Laboratory data

| composition | Néel temperature [K], measured |
|---|---|
| MnCO3 (weak ferromagnetism) | 32 |
| ErMo6Se8 | 1.07 |
| Ce0.5Cu3Ti4O12 | 24 |
| Tb0.4La0.6 | 68 |
| CeNi8CoGe4 (approximate) | 1 |
| EuTe | 9.8 |
| Co(NH4)2(SO4)2(H2O)6 | 0.084 |
| PuPt3 (Pm-3m, AuCu3 type) | 40 |
| GdPd3 | 7.5 |
| PrNi2B2C (approximate magnetic ordering temperature) | 4 |
| CePd2Al3 (polycrystal, sample dependent, single crystals do not order) | 2.7 |
| DyMnO3 (perovskite, approximate, onset of collinear sinusoidal order, zero field) | 40 |